BiCrO3 (approximate value) by measurement -> band gap 2.7 eV
Cu2Mg0.6Zn0.4SnS4 (I-4, film, kesterite) by measurement -> band gap 1.3 eV
YBa2Cu3O6.1 (thermal gap, twice the intrinsic conductivity slope above 500 C, approximate oxygen content, high-temperature conductivity slope) by measurement -> band gap 1.2 eV
InSb (cubic, direct, fit extrapolated to 0 K, 0 K) by measurement -> band gap 0.2 eV
GaN (F-43m, zincblende, free exciton peak plus exciton binding energy, cathodoluminescence) by measurement -> band gap 3.3 eV
In0.58Ga0.42As0.93P0.07 (film, 300 K) by measurement -> band gap 0.8 eV
As (orthorhombic, approximate, electrical gap, conductivity vs temperature) by measurement -> band gap 0.3 eV
GaAs (direct, 0 K) by measurement -> band gap 1.5 eV
GaAs (extrapolated to 0 K, optical measurements, 0 K) by measurement -> band gap 1.5 eV
FeSi2 (film, β, direct) by measurement -> band gap 0.9 eV
Si (bulk) by measurement -> band gap 1.1 eV
ZnS (direct) by measurement -> band gap 3.8 eV